[experimental] GaN (film, p-type, implanted with 3e14 cm-2 Be, annealed at 600 C in forming gas then 1100 C in N2, Hall, 298 K): hole mobility = 0.8 cm²/(V s)